[measured] Fe (γ, for Ti, 1348 to 1498 K): activation energy of diffusion = 251 kJ/mol
[measured] SiO2 (amorphous, dissolved O2 molecules, for O2, 1173 to 1373 K): activation energy of diffusion = 113 kJ/mol
[measured] CoO (for Co, 1173 to 1673 K): activation energy of diffusion = 160.8 kJ/mol
[measured] Cu (for Zn, 663 to 1083 K): activation energy of diffusion = 185.1 kJ/mol